[measured] Y3Al5O12 (Ia-3d): thermal conductivity = 0.13 W/(cm K)
[measured] Al2O3 (sapphire, approximate): thermal conductivity = 0.4 W/(cm K)